{"formula": "Al2O3", "source": "experimental", "nanoindentation hardness [GPa]": 19.6}
{"formula": "C (amorphous, film, amorphous carbon, a-C film by anodic vacuum arc on Si)", "source": "experimental", "nanoindentation hardness [GPa]": 17}
{"formula": "VN (film, fcc, NaCl type, sputtered film with minor tetragonal V5N, 44.4 nm grains, 298 K)", "source": "experimental", "nanoindentation hardness [GPa]": 19.6}
{"formula": "TiO2 (P42/mnm, (001) face, rutile, 0.05 wt% Nb-doped, contact depth 20-100 nm)", "source": "experimental", "nanoindentation hardness [GPa]": 14}
{"formula": "NbTaW (film, bcc)", "source": "experimental", "nanoindentation hardness [GPa]": 27.9}
{"formula": "Si (film, undoped polycrystalline PECVD film)", "source": "experimental", "nanoindentation hardness [GPa]": 16.4}
{"formula": "Si (film, undoped polycrystalline PECVD film)", "source": "experimental", "nanoindentation hardness [GPa]": 14.8}
{"formula": "CoCrCuFeNi (film, fcc, laser clad coating)", "source": "experimental", "nanoindentation hardness [GPa]": 4.2}
{"formula": "SiC (α, at 2 mN load, 298 K)", "source": "experimental", "nanoindentation hardness [GPa]": 26.7}
{"formula": "TiN1.05 (Fm-3m, film, NaCl type, HiPIMS film, -200 V substrate bias, 724 nm thick, columnar)", "source": "experimental", "nanoindentation hardness [GPa]": 12.9}
{"formula": "Cu (50 mN load)", "source": "experimental", "nanoindentation hardness [GPa]": 0.66}
{"formula": "PbTe (Fm-3m, polycrystal, rock-salt, n-type, halogen-doped, hot-pressed, 298 K)", "source": "experimental", "nanoindentation hardness [GPa]": 0.6}
{"formula": "ZrN (film, polycrystalline film)", "source": "experimental", "nanoindentation hardness [GPa]": 29.55}
{"formula": "Mo3Si ((111) face, 20 mN load, 298 K)", "source": "experimental", "nanoindentation hardness [GPa]": 20.8}
{"formula": "Si3N4 (amorphous, film, patterned coating, nominally SiN, 298 K)", "source": "experimental", "nanoindentation hardness [GPa]": 13.83}
{"formula": "B4C (10 mN load, individual grain)", "source": "experimental", "nanoindentation hardness [GPa]": 48.9}
{"formula": "Ti3SiC2 (film, cold-sprayed coating)", "source": "experimental", "nanoindentation hardness [GPa]": 7.9}
{"formula": "SiC (F-43m, film, 3C, epitaxial on Si(100), 50 nm peak indentation depth)", "source": "experimental", "nanoindentation hardness [GPa]": 24.5}
{"formula": "Si", "source": "experimental", "nanoindentation hardness [GPa]": 13.4}
{"formula": "Hg0.54Cd0.46Se (film, (211) face)", "source": "experimental", "nanoindentation hardness [GPa]": 1.09}
{"formula": "Bi2Te3 (polycrystal, commercial n-type material, ball-milled and consolidated, no Ru added, 20 mN load)", "source": "experimental", "nanoindentation hardness [GPa]": 1.75}
{"formula": "PbTe (polycrystal, n-type, halogen-doped, hot-pressed)", "source": "experimental", "nanoindentation hardness [GPa]": 0.7}
{"formula": "Cu (film, coating on silicon wafer, 298 K)", "source": "experimental", "nanoindentation hardness [GPa]": 0.87}
{"formula": "Al (high purity, contact depth 30 nm, indentation size effect)", "source": "experimental", "nanoindentation hardness [GPa]": 0.8}